## UB12 (Fm-3m, powder, UB12 type, for B-B)
Lab-measured results
bond length: 1.761 Å

## (NH4)2SnCl6 (for Sn-Cl)
Lab-measured results
bond length: 2.418 Å

## Ce2S3 (I-43d, Th3P4 type, for Ce-S)
Lab-measured results
bond length: 2.978 Å

## Mn7SbAsO12 (Imma, manganostibite, shortest Sb-O, for Sb-O)
Lab-measured results
bond length: 1.986 Å